Values from experiment

Measurements on SiC (film, 3C, free-standing 9.1 um film, Si substrate removed, 298 K) yield a zone-centre LO phonon of 974.6 cm⁻¹. Measurements on AlSb (F-43m, zincblende, 298 K) yield a zone-centre LO phonon of 345 cm⁻¹. By experiment, one obtains for CaF2 (Fm-3m, fluorite, 298 K) a zone-centre LO phonon of 475 cm⁻¹.